Values from experiment

[measured] Fe ((111) face): work function = 4.81 eV
[measured] TbB6 (Richardson constant 120 A/cm2K2): work function = 3.26 eV
[measured] Sn (approximate): work function = 4.39 eV
[measured] TiN (film, ion-plasma coating, glow-discharge cleaned): work function = 3.82 eV
[measured] C (monolayer, graphene, pristine, undoped): work function = 4.5 eV
[measured] V: work function = 4.41 eV
[measured] Gd ((0001) face): work function = 3.3 eV
[measured] Cu: work function = 4.63 eV
[measured] Ni (at the Curie point, 623 K): work function = 5.05 eV
[measured] Cu (mean of literature values, surface cleanliness less certain): work function = 4.48 eV
[measured] Ge: work function = 4.5 eV
[measured] Tb2O3 (effective work function, 1700 K): work function = 3.3 eV
[measured] ZrN (effective thermionic, coating on W, 2000 K): work function = 3.96 eV
[measured] Cr2B: work function = 2.46 eV
[measured] Pd (fcc): work function = 4.95 eV
[measured] Ni (film, sintered at 200 C): work function = 5.3 eV
[measured] Ir ((210) face): work function = 5 eV
[measured] Ge (approximate, surface state affects value): work function = 4.62 eV
[measured] BaO (apparent (Richardson) work function): work function = 1.5 eV
[measured] Mo: work function = 4.53 eV
[measured] Ge: work function = 4.3 eV
[measured] MoS2 (bare flake, before TiO2 deposition): work function = 4.6 eV
[measured] CeB6 (Richardson work function): work function = 2.93 eV
[measured] ThS (film, approximate Richardson value, coating on tungsten wire): work function = 3.4 eV
[measured] PbS (Fm-3m, film, rock-salt, p-type evaporated polycrystalline film, surface not stated as cleaned): work function = 4.62 eV
[measured] Ag (mean of scattered literature measurements): work function = 4.28 eV
[measured] Au: work function = 5.32 eV
[measured] LaB6 ((110) face): work function = 2.5 eV
[measured] Ca: work function = 2.75 eV
[measured] U (Cmcm, α): work function = 3.65 eV
[measured] Ir (Fm-3m, fcc (A1)): work function = 5.4 eV
[measured] AgBiI4 (film, cubic, as-prepared polycrystalline film, Fermi level relative to vacuum): work function = 5.03 eV